Values from experiment

Experiments find that YBa2(Cu0.975Co0.025)3O7 (polycrystal, orthorhombic 123, oxygen-annealed, nominal oxygen content 7) has a unit cell of a = 3.858 Å, b = 3.881 Å, c = 11.645 Å.
Experiments find that (SnS)1.17NbS2 (orthorhombic misfit layer, SnS sublattice of incommensurate misfit structure) has a unit cell of a = 5.673 Å, b = 5.75 Å, c = 11.76 Å.
Experiments find that KBF4 (orthorhombic) has a unit cell of a = 8.659 Å, b = 5.48 Å, c = 7.03 Å.
Experiment gives CdP4 (CdP4 type, monoclinic) a unit cell of a = 5.27 Å, b = 5.19 Å, c = 7.66 Å.
Experiment gives CdCl2 (R-3m, C19) a unit cell of a = 3.844 Å, c = 17.489 Å.
Experiments find that Gd(Fe0.42Al0.58)12 (I4/mmm, ThMn12 type) has a unit cell of a = 8.71 Å, c = 5.03 Å.
Experiments find that U3Si (tetragonal face-centered) has a unit cell of a = 6.02 Å, c = 8.68 Å.
Experiments find that LuTe2 (P4/nmm, Cu2Sb type) has a unit cell of a = 4.222 Å, c = 8.807 Å.
Experiments find that LaVO3 (pseudocubic doubled cell, Z = 8, 293 K) has a unit cell of a = 7.846 Å.
Experiments find that Pd2Sn (orthorhombic) has a unit cell of a = 8.11 Å, b = 5.662 Å.
Experiments find that Co2(OH)3Br (II, setting with c as layer stacking axis) has a unit cell of a = 5.79 Å, c = 5.9 Å.
Experiments find that Mg2SiO4 (forsterite, Pbnm setting) has a unit cell of a = 4.756 Å, b = 10.207 Å, c = 5.98 Å.
Experiments find that Co (hexagonal, 298 K) has a unit cell of a = 2.507 Å, c = 4.07 Å.
Experiment gives KDyS2 (R-3m, α-NaFeO2 type) a unit cell of a = 4.03 Å, c = 21.83 Å.
Experiments find that TaFeTe4 (β, crystal partly transformed by heating to 450 °C, poor refinement, 295 K) has a unit cell of a = 3.646 Å, b = 12.405 Å, c = 13.143 Å.
Experiments find that Ta2H (β, body-centred tetragonal, approximate composition) has a unit cell of a = 3.38 Å, c = 3.41 Å.
Experiments find that Sb2Tl7 (Im-3m) has a unit cell of a = 11.618 Å.
Experiment gives Y2Si2O7 (δ (E), orthorhombic) a unit cell of a = 13.6 Å, b = 4.99 Å, c = 8.14 Å.
Experiments find that Ti (film, hexagonal) has a unit cell of a = 2.95 Å, c = 4.67 Å.
Experiment gives CuIn(Se0.5S0.5)2 (I-42d, chalcopyrite) a unit cell of a = 5.65 Å, c = 11.28 Å.
Experiments find that Pb2FeV3O11 (powder) has a unit cell of a = 11.385 Å, b = 5.641 Å, c = 7.497 Å.
Experiment gives Li2BeF4 (R-3, willemite type) a unit cell of c = 8.85 Å.
Experiments find that PrPt5 (P6/mmm, CaCu5 type, approximate value) has a unit cell of a = 5.35 Å, c = 4.39 Å.
Experiments find that Fe3B (I-4, body-centered tetragonal, Fe3P type) has a unit cell of a = 8.635 Å, c = 4.285 Å.